Experiment gives BaSO4 (barite) a formation enthalpy of -351 kcal/mol.
Experiment gives Cd(CN)2 (298 K) a formation enthalpy of 36.2 kcal/mol.
Experiments find that CaBr2 (298 K) has a formation enthalpy of -162.2 kcal/mol.
Experiment gives Ca3(PO4)2 (whitlockite, 298 K) a formation enthalpy of -986.2 kcal/mol.
Experiment gives Fe4N (298 K) a formation enthalpy of -2.5 kcal/mol.
Experiment gives ScBr3 (298 K) a formation enthalpy of -190.4 kcal/mol.
Experiment gives CdO a formation enthalpy of -66.3 kcal/mol.
Experiment gives Na2S2O3(H2O)5 (II, 298 K) a formation enthalpy of -620.6 kcal/mol.
Experiments find that LiI(H2O)2 (298 K) has a formation enthalpy of -212.81 kcal/mol.
Experiments find that NiCl2(H2O)4 (298 K) has a formation enthalpy of -364.7 kcal/mol.
Experiment gives Hg9K (298 K) a formation enthalpy of -33 kcal/mol.
Experiments find that AlI3(NH3)6 (298 K) has a formation enthalpy of -312.9 kcal/mol.
Experiment gives MgAl2O4 (298 K) a formation enthalpy of -548.76 kcal/mol.
Experiments find that HAuCl4(H2O)3 (298.15 K) has a formation enthalpy of -284.9 kcal/mol.
Experiments find that CuBr2 (298 K) has a formation enthalpy of -34 kcal/mol.
Experiment gives TaC (298 K) a formation enthalpy of -34.2 kcal/mol.
Experiment gives P (amorphous, red, relative to white P, 298 K) a formation enthalpy of -1.8 kcal/mol.
Experiment gives HgNa (298 K) a formation enthalpy of -11.3 kcal/mol.
Experiments find that W2N (face-centred cubic) has a formation enthalpy of -17.2 kcal/mol.
Experiment gives MnSO4(H2O)4 (from decomposition pressures and heats of solution, 298 K) a formation enthalpy of -539.3 kcal/mol.
Experiment gives XeF4 (solid, 298 K) a formation enthalpy of -66 kcal/mol.
Experiments find that ZrO2 (baddeleyite) has a formation enthalpy of -262.7 kcal/mol.
Experiment gives ScN (Fm-3m, NaCl type, 298 K) a formation enthalpy of -75 kcal/mol.
Experiment gives ThO2 (298 K) a formation enthalpy of -291.6 kcal/mol.